Laboratory data

[experimental] LiF (for Li-F): bond length = 2.02 Å
[experimental] IF4Sb2F11 (monoclinic, equatorial F in IF4 cation, for I-F): bond length = 1.77 Å
[experimental] K2CuCl4(H2O)2 (P42/mnm, for Cu-O): bond length = 1.971 Å
[experimental] EuSi2 (I41/amd, α-ThSi2 type, high-pressure high-temperature synthesised form, for Eu-Si): bond length = 3.11 Å
[experimental] La0.7Ca0.15Sr0.15MnO3 (R-3c, polycrystal, rhombohedral perovskite, for Mn-O, 298 K): bond length = 1.952 Å
[experimental] MnP4 (C2/c, 8L monoclinic, metal-metal distance, for Mn-Mn): bond length = 2.941 Å
[experimental] Al2SiO5 (sillimanite, mean of SiO4 tetrahedron, for Si-O): bond length = 1.626 Å
[experimental] KAuBr4(H2O)2 (P21/c, shortest of four Au-Br distances, for Au-Br): bond length = 2.422 Å
[experimental] Tl2CO3 (shorter of the listed distances for this pair, for C-O): bond length = 1.24 Å
[experimental] Ca2P2O7 (P41, β, to bridging oxygen, first anion, metastable phase, for P-O, 298 K): bond length = 1.62 Å
[experimental] CsI (for Cs-I): bond length = 3.947 Å
[experimental] Be (α, hexagonal, for Be-Be, 293 K): bond length = 2.225 Å